Task: give the experimental result for FeAsO4(H2O)2 (at 589 nm, scorodite, natural crystal, Durango, Mexico, least principal value).
Answer: refractive index 1.784

Q: What refractive index has been measured for CaCO3 (R-3c, at 589.3 nm, calcite, relative to air, along c, 298 K)?
A: 1.4864.

Q: What refractive index has been measured for Rb2Ni(SO4)2(H2O)6 (at 589 nm, middle principal value, 298 K)?
A: 1.4961.

Task: give the experimental result for MgO (polycrystal, at 587.6 nm, hot-pressed, Irtran 5).
Answer: refractive index 1.737

Q: What refractive index has been measured for CaSO4(H2O)2 (at 671 nm, gypsum, greatest principal value, 285 K)?
A: 1.527.

Task: give the experimental result for Ta2O5 (amorphous, film, 35 nm thermally grown film on Si).
Answer: refractive index 2.1

Q: What refractive index has been measured for NiSO4(H2O)6 (P41212, at 589 nm, retgersite, along c)?
A: 1.487.

Q: What refractive index has been measured for Ag (at 8000 nm)?
A: 3.35.

Task: give the experimental result for Mg2Si2O6 (P21/c, at 589 nm, clinoenstatite, middle principal value).
Answer: refractive index 1.654

Task: give the experimental result for CuB(OH)4Cl (at 589 nm, bandylite, in the basal plane).
Answer: refractive index 1.691

Task: give the experimental result for K2SeO4 (at 671 nm, orthorhombic, greatest principal value).
Answer: refractive index 1.5413

Q: What refractive index has been measured for GaN (P63mc, wurtzite, long-wavelength limit, extrapolated to 0 eV, in the basal plane, 300 K)?
A: 2.29.

Q: What refractive index has been measured for Al2O3 (at 1000 nm, sapphire, along c)?
A: 1.746.

Q: What refractive index has been measured for LiNb0.08Ta0.92O3 (at 900 nm, along c, 293 K)?
A: 2.1519.

Q: What refractive index has been measured for CeO2 (film, at 550 nm)?
A: 2.35.

Q: What refractive index has been measured for SrNi(CN)4(H2O)5 (at 589 nm, greatest principal value)?
A: 1.6235.